V1.54B50 (tetragonal, theoretical density) was studied experimentally, and its density equals 2.6 g/cm³. As measured, MgSiN2 (Pna21, powder, X-ray density) is found to have a density of 3.1 g/cm³. Cu (Fm-3m, fcc, solid at the melting point, 1357.6 K) was studied experimentally, and its density equals 8.4 g/cm³. W5Si3 (I4/mcm, W5Si3-type, D8m) was studied experimentally, and its density equals 15 g/cm³. Ca5(PO4)3(OH) (hydroxylapatite) was studied experimentally, and its density equals 3.2 g/cm³. As measured, MnAl2Si2O6(OH)4 (carpholite) is found to have a density of 2.9 g/cm³. As measured, Al2Ni4B2O10 (Pbam, X-ray density) is found to have a density of 4.7 g/cm³. KAlSi3O8 (orthoclase) was studied experimentally, and its density equals 2.6 g/cm³.